formula, source, thermal conductivity [W/(m K)]
"AgCl (Fm-3m, 250 K)", measured, 1.2
"Ni (commercially pure nickel (Ni 200), 173 K)", measured, 76
UO2 (473 to 1273 K), measured, 3.6
Zn (at 0 or 20 °C), measured, 113
"SiO2 (quartz, along c, 673 K)", measured, 4.3
"C (Fd-3m, polycrystal, diamond, CVD diamond, thermal conductivity grade)", measured, 1320
Mg (100 K), measured, 169
Pb (293 K), measured, 36
"(Zr0.2Ta0.2Nb0.2Hf0.2Mo0.2)B2 (ceramic, 96.6% dense, 303 K)", measured, 12
"U (α, 200 K)", measured, 25
"UO2 (face-centered cubic, average over temperature range, 473 to 1273 K)", measured, 3.6
"I (provisional value, 273.2 K)", measured, 0.48
"Ir0.5Rh0.5Sb3 (Im-3, skutterudite, lattice part, 298 K)", measured, 9
"TiB2 (ceramic, hot-pressed at 1700 °C, no additive, 1073 K)", measured, 67
"Al2O3 (ceramic, 99% alumina, density 3.89 g/cm3)", measured, 25
"CrSi2 (polycrystal, 300 K)", measured, 9.8